Laboratory data

## ZrSiO4 (I41/amd, zircon, natural crystal, possible radiation damage)
Experimental results
bulk modulus: 205 GPa

## SiC (P63mc, 6H, pressure derivative fixed at 4)
Experimental results
bulk modulus: 230.2 GPa

## I2 (isothermal, pressure derivative assumed 5.2)
Experimental results
bulk modulus: 13.6 GPa

## Mo (bcc)
Experimental results
bulk modulus: 261 GPa

## Mg1.86Fe1.08Ca0.06Al2Si3O12 (garnet, adiabatic, 298 K)
Experimental results
bulk modulus: 173.6 GPa

## CuGaS2
Experimental results
bulk modulus: 94 GPa

## BaO (Fm-3m, NaCl type)
Experimental results
bulk modulus: 69 GPa

## AgF (6-coordinate)
Experimental results
bulk modulus: 61 GPa

## Mg3Al2Si3O12 (Ia-3d, garnet, synthetic, K' refined as 4.4, 300 K)
Experimental results
bulk modulus: 171 GPa

## Ar (fcc, low temperature)
Experimental results
bulk modulus: 2.7 GPa

## Ti (298 K)
Experimental results
bulk modulus: 106 GPa

## Al2O3 (ceramic, isothermal, reduced from shock compression)
Experimental results
bulk modulus: 253.2 GPa